Reported measurements

formula, source, Néel temperature [K]
"NpC (Fm-3m, ferromagnetic below 200 K)", measured, 310
MnCO3, measured, 32.2
Dy2O2SO4 (powder), measured, 8.2
"(NH4)Fe3(SO4)2(OH)6 (R-3m, jarosite)", measured, 62
"CeCuGa3 (I4mm, polycrystal, BaNiSn3 type, at 0.01 T)", measured, 2.6
"ErSb (Fm-3m, NaCl type)", measured, 3.5
"FeO (Fm-3m, NaCl type)", measured, 200
"CrSBr (exfoliated bilayer, second sample)", measured, 149